compound	melting point (measured) [°C]
Ni (Fm-3m, cubic)	1453